Experimental results

TiS by measurement -> melting point 1780 °C
Cs2CdI4 (congruent) by measurement -> melting point 425 °C
PbSe (maximum melting point, slightly Se-rich (50.005 at.% Se)) by measurement -> melting point 1080 °C
Ca5(PO4)3F (P63/m, apatite, approximate) by measurement -> melting point 1700 °C
Cu2O (cubic) by measurement -> melting point 1240 °C
KY3F10 (Fm-3m, cubic) by measurement -> melting point 990 °C
PbO (begins to sublime before melting) by measurement -> melting point 897 °C
NaV6O15 by measurement -> melting point 625 °C
Be3N2 (in N2 atmosphere) by measurement -> melting point 2200 °C
TlSnCl3 by measurement -> melting point 244 °C
NdB6 (congruent) by measurement -> melting point 2450 °C
Cu2CdGeS4 (incongruent) by measurement -> melting point 1010 °C
KAlSi3O8 (potassium feldspar, incongruent) by measurement -> melting point 1150 °C
SnCl2 (orthorhombic) by measurement -> melting point 247 °C
Na0.285Pb0.715 (β) by measurement -> melting point 320 °C
Bi14Te6 (hedleyite, incongruent (peritectic)) by measurement -> melting point 312 °C